Measured properties

| compound | unit cell, lab-measured |
|---|---|
| LiTiO2 (LiFeO2 type (NaCl superstructure or random)) | a = 4.14 Å |
| Ta0.36B0.64 (P6/mmm, AlB2 type, low-boron composition of TaB2 phase) | a = 3.1 Å |
| Ca14Nb2(Si2O7)4O6F2 (niocalite) | a = 10.86 Å, b = 10.43 Å, c = 7.37 Å |
| SrPt0.70As0.90 (P-6m2, ordered AlB2 type) | a = 4.26 Å, c = 4.43 Å |
| LuBa2Cu3O7 (orthorhombic 123) | a = 3.79 Å |
| Cu (fcc) | a = 3.62 Å |
| SmI2 | a = 7.62 Å, b = 8.28 Å, c = 7.9 Å |
| Ba3Zn0.1Co0.9NbTaO9 (ceramic, perovskite) | a = 5.78 Å, c = 7.09 Å |
| AlTh2 (I4/mcm, CuAl2 type) | a = 7.62 Å, c = 5.86 Å |
| BeO (P63mc, bromellite) | a = 2.68 Å, c = 4.36 Å |
| Mn2TiO4 (Fd-3m, β, cubic spinel) | a = 8.68 Å |
| CuInGeSe4 (tetragonal) | a = 5.57 Å |